By experiment, one obtains for NaCl (Fm-3m, halite, 300 K) an elastic constant C44 of 12.81 GPa.
Measurements on CdSe (P63mc, B4 (α-ZnS type), 298 K) yield an elastic constant C44 of 13.15 GPa.
Measurements on SiO2 (β-SiO2, 873 K) yield an elastic constant C44 of 36 GPa.
By experiment, one obtains for Au0.5758Ni0.4242 (Fm-3m, A1, adiabatic, 298 K) an elastic constant C44 of 61.86 GPa.
Measurements on V (Im-3m, bcc) yield an elastic constant C44 of 43 GPa.
Measurements on Cu3Au (adiabatic, 298 K) yield an elastic constant C44 of 66.3 GPa.
Measurements on Ag yield an elastic constant C44 of 51.1 GPa.
Measurements on Cu (Fm-3m, fcc, adiabatic, 298 K) yield an elastic constant C44 of 75.5 GPa.
Measurements on CaF2 (293 K) yield an elastic constant C44 of 34.7 GPa.
By experiment, one obtains for KBr (Fm-3m, B1, adiabatic, 298 K) an elastic constant C44 of 5.08 GPa.
Measurements on GaP (300 K) yield an elastic constant C44 of 70.33 GPa.
By experiment, one obtains for Cd (300 K) an elastic constant C44 of 20.25 GPa.
By experiment, one obtains for Al2O3 (R-3c, corundum, 298 K) an elastic constant C44 of 146.8 GPa.
Measurements on MgO (298 K) yield an elastic constant C44 of 156.13 GPa.
Measurements on SrF2 (Fm-3m, CaF2 type, 298 K) yield an elastic constant C44 of 31.3 GPa.
Measurements on SiO2 (amorphous, fused silica) yield an elastic constant C44 of 31.2 GPa.
Measurements on HgS (cubic) yield an elastic constant C44 of 26.4 GPa.
Measurements on Mg0.845Fe0.155SiO3 (bronzite (orthopyroxene), 84.5 percent MgSiO3) yield an elastic constant C44 of 83 GPa.
Measurements on Ni (demagnetised, 298 K) yield an elastic constant C44 of 118.5 GPa.
Measurements on TlBr (cubic, 298 K) yield an elastic constant C44 of 7.54 GPa.
Measurements on SiC (P63mc, 6H, 300 K) yield an elastic constant C44 of 168 GPa.
Measurements on Pb (cubic, 296 K) yield an elastic constant C44 of 14.98 GPa.
Measurements on Pd (220 K) yield an elastic constant C44 of 70.77 GPa.
By experiment, one obtains for Sn (I41/amd, β (body-centered tetragonal)) an elastic constant C44 of 22 GPa.
By experiment, one obtains for LiF (Fm-3m, NaCl structure, adiabatic, 981 K) an elastic constant C44 of 49.68 GPa.
Measurements on Nb yield an elastic constant C44 of 28 GPa.
By experiment, one obtains for Cu3Au (Pm-3m, L12) an elastic constant C44 of 66.3 GPa.
By experiment, one obtains for GaAs (F-43m, zincblende, recommended value, 300 K) an elastic constant C44 of 59.5 GPa.
Measurements on CaF2 (cubic, 298 K) yield an elastic constant C44 of 33.8 GPa.
By experiment, one obtains for CoO (298 K) an elastic constant C44 of 83 GPa.
Measurements on Y3Al5O12 (298 K) yield an elastic constant C44 of 115 GPa.
By experiment, one obtains for CeIrIn5 (295 K) an elastic constant C44 of 46.2 GPa.